Table 9. Band-gap energy of some solids
Material	E_g (eV)
Cd₂P₂Se₆	2.28
K₂Au₄CdS₄	2.79